Laboratory data

## Zn (at 1000 nm)
Measured results
reflectance: 80 %